Laboratory data

composition	unit cell (measured)
GaN (300 K)	a = 3.189 Å, c = 5.182 Å
Np (powder, α, orthorhombic, Pmcn setting, 298 K)	a = 4.723 Å
KMgH3 (perovskite)	a = 4.025 Å
Y2(SO4)3 (orthorhombic)	a = 12.48 Å, b = 9.04 Å
Al5O1.4C2.1N0.5 (polycrystal, hexagonal, approximate O, C and N contents)	a = 3.285 Å, c = 21.6 Å
Ti0.992C0.008 (P63/mmc, α, 298 K)	a = 2.953 Å
Ni0.75Zn0.25Fe2O4 (Fd-3m, spinel, 298 K)	a = 8.345 Å
Rb2CuF4 (I4/mmm, K2NiF4 type)	a = 4.238 Å, c = 13.28 Å
Tm2S3 (R-3c, α-corundum type)	a = 6.768 Å, c = 18.236 Å
Ni0.3Zn0.7Cr0.4Fe1.6O4 (Fd-3m, powder, spinel)	a = 8.391 Å
KGaGeS4 (monoclinic, 115 K)	a = 6.853 Å, b = 15.956 Å, c = 7.108 Å
Ti (β, bcc, high-temperature phase)	a = 3.32 Å